| compound | defect level above the valence band [eV], experimental |
|---|---|
| Si (deep donor, for Fe-Al complex) | 0.16 |
| ZnS (F-43m, zinc blende, acceptor, for Cu) | 1.2 |